Laboratory data

As measured, KCl (for K) is found to have a vacancy migration energy of 0.71 eV.

Au (single vacancy, from self-diffusion and thermal expansion data) was studied experimentally, and its vacancy migration energy equals 0.89 eV.

As measured, BaF2 (Fm-3m, fluorite, for F) is found to have a vacancy migration energy of 0.57 eV.

Pb was studied experimentally, and its vacancy migration energy equals 0.6 eV.

As measured, Cu (monovacancy) is found to have a vacancy migration energy of 0.71 eV.

As measured, KCl (anion migration enthalpy, below room temperature, for Cl) is found to have a vacancy migration energy of 0.6 eV.

As measured, Mo is found to have a vacancy migration energy of 1.3 eV.

As measured, Au (Fm-3m, fcc) is found to have a vacancy migration energy of 0.78 eV.

As measured, Ce0.95Y0.1O2.05 (fluorite, from oxygen-vacancy mobility, doped with Y2O3, for O) is found to have a vacancy migration energy of 0.87 eV.

KI (from doped material, for K) was studied experimentally, and its vacancy migration energy equals 0.63 eV.

LiCl (for Li) was studied experimentally, and its vacancy migration energy equals 0.41 eV.

KCl (for Cl, 543 to 913 K) was studied experimentally, and its vacancy migration energy equals 1.04 eV.

NaF (analysis including long-range electrostatic interactions, for F) was studied experimentally, and its vacancy migration energy equals 1.46 eV.

As measured, NaBr (for Na) is found to have a vacancy migration energy of 0.84 eV.

Pt (fcc) was studied experimentally, and its vacancy migration energy equals 1.45 eV.

As measured, Si (doubly positive vacancy, low-resistivity p-type, zero bias) is found to have a vacancy migration energy of 0.32 eV.